Laboratory data

formula, source, zone-centre TO phonon [cm⁻¹]
"SiC (F-43m, film, 3C, strained epilayer on Si, about 1.66 GPa residual stress)", experimental, 790
"TlCl (Pm-3m, CsCl type)", experimental, 63
"Si (film, crystallised from a-Si:H under Pd by 550 C anneal)", experimental, 520
"CsBr (Pm-3m, CsCl structure, 80 K)", experimental, 76
"CdS0.27Se0.73 (A1, lower of two modes, along c)", experimental, 169
"Ge (Fd-3m, diamond)", experimental, 301
Si (substrate under GeOx film), experimental, 521
Mg2Si (300 K), experimental, 271
"CuCl (F-43m, zincblende)", experimental, 172
"GaAs (zincblende, high-resistivity, oscillator fit to infrared data, 300 K)", experimental, 269
"Si (zero-strain k=0 optical phonon, TO and LO degenerate)", experimental, 520
"Al0.88In0.12N (P63mc, film, wurtzite, E1, pseudomorphically strained film)", experimental, 639
"CuBr (F-43m, zincblende)", experimental, 125
"LiF (Fm-3m, film, NaCl structure, 200 K)", experimental, 310
"AlN (E1, 298 K)", experimental, 673
"NiO (Fm-3m, rock-salt)", experimental, 390